Experimental results

Researchers measured SiO2 (P3121, α-quartz, mechanically free, along c) and found that its static permittivity is 4.7.
Researchers measured ZrSiO4 (I41/amd, zircon, at 100 MHz, in the basal plane, 293 K) and found that its static permittivity is 12.
Researchers measured CaF2 (at 100 kHz) and found that its static permittivity is 6.8.
Researchers measured CaF2 (Fm-3m, fluorite) and found that its static permittivity is 7.11.
When Ge (p-type, 20 ohm cm, at 61 GHz, 77 K) is measured, the static permittivity is 15.8.
Researchers measured KCl (sylvite) and found that its static permittivity is 4.75.
When KB5O8(H2O)4 (orthorhombic, clamped, along y) is measured, the static permittivity is 4.6.
When Ba0.85Ca0.15Zr0.1Ti0.9O3 (ceramic, doped with 0.04 wt% CeO2) is measured, the static permittivity is 4843.